[experimental] GdNiGe (Pnma, TiNiSi type): Néel temperature = 11 K
[experimental] KFeF4: Néel temperature = 135.79 K
[experimental] LaTiO3 (polycrystal, orthorhombic perovskite, approximate, canted-spin weak ferromagnetism): Néel temperature = 145 K
[experimental] SmPdSn (Pnma, TiNiSi type): Néel temperature = 11 K
[experimental] (NH4)2MnF5 (three-dimensional ordering of chains): Néel temperature = 5.2 K
[experimental] PrBa2Cu3O6 (Pr ordering): Néel temperature = 14 K
[experimental] LaFeAsO (orthorhombic, distorted ZrCuSiAs type, undoped, spin-density-wave transition, approximate): Néel temperature = 145 K
[experimental] BiCrO3 (perovskite, G-type antiferromagnet or parasitic weak ferromagnet): Néel temperature = 110 K